{"formula": "Pd2Al", "source": "measured", "density [g/cm³]": 9.3}
{"formula": "CuBr (F-43m, zincblende)", "source": "measured", "density [g/cm³]": 5.2}